Measured properties

- FeSO4(H2O)5: density (measured) 2.2 g/cm³
- Ce (Im-3m, bcc, 1030 K): density (measured) 6.7 g/cm³
- Gd(NO3)3(H2O)5 (288 K): density (measured) 2.4 g/cm³
- (NH4)8Co2(B4P8O30(OH)4) (triclinic, calculated from X-ray cell): density (measured) 2.2 g/cm³
- NbB2 (ε, hexagonal, theoretical density from lattice): density (measured) 7 g/cm³
- CdGeP2 (I-42d, chalcopyrite, directly measured density): density (measured) 4.6 g/cm³
- C60 (fcc): density (measured) 1.6 g/cm³
- Sm3S4: density (measured) 6.1 g/cm³
- UHg3 (hexagonal, calculated from X-ray cell): density (measured) 15 g/cm³
- Pu (δ', high-temperature phase): density (measured) 16 g/cm³
- YB66 (Fm-3c, 300 K): density (measured) 2.5 g/cm³
- Mn27Si47 (P-4n2, tetragonal Mn27Si47 type): density (measured) 5.2 g/cm³
- Y1.5Ce0.5PbSi2S8 (trigonal, calculated from X-ray cell): density (measured) 4 g/cm³
- CaCO3 (hexagonal): density (measured) 2.7 g/cm³
- Pu (Fm-3m, delta, fcc, high-temperature phase, value listed for 25 C, 1945 value, 298 K): density (measured) 16 g/cm³
- Pb2Ca7Si6O14(OH)10(SO4)2 (roeblingite): density (measured) 3.4 g/cm³
- Ti (polycrystal, α, commercially pure): density (measured) 4.5 g/cm³
- ThO2 (Fm-3m, thorianite, calculated from X-ray cell): density (measured) 10 g/cm³
- CsCaVO4(H2O)6.5 (hexagonal): density (measured) 2.2 g/cm³
- CrB (Cmcm): density (measured) 6.2 g/cm³
- Tm2O3: density (measured) 8.8 g/cm³
- BaFe12O19: density (measured) 5.3 g/cm³
- Ba(Cd0.5Re0.5)O3 (perovskite-type): density (measured) 7.7 g/cm³
- Na2Mg4Mn12As2Si12O43(OH)6 (johninnesite, calculated from X-ray cell): density (measured) 3.5 g/cm³
- Fe (initial density of shock-wave sample, 298 K): density (measured) 7.8 g/cm³
- NaClO4 (orthorhombic): density (measured) 2.5 g/cm³
- Ca(IO3)2 (288 K): density (measured) 4.5 g/cm³
- AgCl (given as specific gravity, 273 K): density (measured) 5.6 g/cm³
- U2AlCo3 (P63/mmc, MgZn2 type): density (measured) 13 g/cm³
- Pt (specific gravity, native platinum): density (measured) 21 g/cm³
- Nb2C (β, hexagonal, X-ray density): density (measured) 7.8 g/cm³
- MgO (whiskers): density (measured) 3.6 g/cm³